Reported measurements

Researchers measured Al2O3 (ceramic, hot pressed, 273 to 1273 K) and found that its linear thermal expansion coefficient is 9 10⁻⁶/K. Researchers measured Ta (99.9% purity, 293 to 373 K) and found that its linear thermal expansion coefficient is 6.43 10⁻⁶/K. When TaC (293 to 973 K) is measured, the linear thermal expansion coefficient is 6.15 10⁻⁶/K. Researchers measured GaSb (negative minimum of expansion, 30 K) and found that its linear thermal expansion coefficient is -1 10⁻⁶/K. Researchers measured SrF2 (Fm-3m, 300 K) and found that its linear thermal expansion coefficient is 19 10⁻⁶/K. When ErAs (film, approximate, 72 A epitaxial layer on GaAs) is measured, the linear thermal expansion coefficient is 12 10⁻⁶/K. Researchers measured Hg (solid, along c) and found that its linear thermal expansion coefficient is 47 10⁻⁶/K. Researchers measured Gd2S3 and found that its linear thermal expansion coefficient is 12.2 10⁻⁶/K. When PbF2 (approximate value) is measured, the linear thermal expansion coefficient is 30 10⁻⁶/K. Researchers measured TaC (ceramic, mean up to the stated temperature) and found that its linear thermal expansion coefficient is 6.3 10⁻⁶/K. When Al2O3 (along a) is measured, the linear thermal expansion coefficient is 7.3 10⁻⁶/K. Researchers measured Lu2W3O12 (mean over range, average for anisotropic material, 400 to 900 K) and found that its linear thermal expansion coefficient is -6.8 10⁻⁶/K. Researchers measured ZrO2 (monoclinic, along a, 298 to 1373 K) and found that its linear thermal expansion coefficient is 8 10⁻⁶/K. Researchers measured BeO (ceramic, 99.5% purity) and found that its linear thermal expansion coefficient is 8.5 10⁻⁶/K. When SiO2 (amorphous, wet fused silica (Type III), 293 to 573 K) is measured, the linear thermal expansion coefficient is 0.59 10⁻⁶/K. When MgO (nominal average) is measured, the linear thermal expansion coefficient is 9 10⁻⁶/K. Researchers measured Al2O3 (density 3800 kg/m3, not fully dense) and found that its linear thermal expansion coefficient is 8 10⁻⁶/K. When Ga0.75N0.8Mn3.25 (polycrystal, antiperovskite, negative expansion at magnetic transition, 255 to 309 K) is measured, the linear thermal expansion coefficient is -42 10⁻⁶/K. Researchers measured LiNbO3 (stoichiometric, in the basal plane, 293 to 973 K) and found that its linear thermal expansion coefficient is 21 10⁻⁶/K. When W (recommended value, 1000 K) is measured, the linear thermal expansion coefficient is 5.2 10⁻⁶/K. When PrSi2 (873 to 1173 K) is measured, the linear thermal expansion coefficient is 11.1 10⁻⁶/K. When Ca (Fm-3m, fcc, 100 K) is measured, the linear thermal expansion coefficient is 16.6 10⁻⁶/K. Researchers measured ZrSiO4 (polycrystal, 298 to 1273 K) and found that its linear thermal expansion coefficient is 4.6 10⁻⁶/K. When Zn (273 to 373 K) is measured, the linear thermal expansion coefficient is 27 10⁻⁶/K. When Cu (mean value at room temperatures, 298 K) is measured, the linear thermal expansion coefficient is 17 10⁻⁶/K. When BP is measured, the linear thermal expansion coefficient is 3.2 10⁻⁶/K. Researchers measured Cr3C2 (orthorhombic) and found that its linear thermal expansion coefficient is 10.4 10⁻⁶/K. When Mg (99.97 wt% Mg, cast) is measured, the linear thermal expansion coefficient is 26 10⁻⁶/K. Researchers measured Bi (along c, 200 K) and found that its linear thermal expansion coefficient is 17.1 10⁻⁶/K. When Zn2SiO4 (willemite, average over axes, 300 K) is measured, the linear thermal expansion coefficient is 0.8 10⁻⁶/K. When AgInSe2 (300 K) is measured, the linear thermal expansion coefficient is 1.9 10⁻⁶/K. When HfB2 (P6/mmm, AlB2 type, 298 to 1273 K) is measured, the linear thermal expansion coefficient is 5.54 10⁻⁶/K.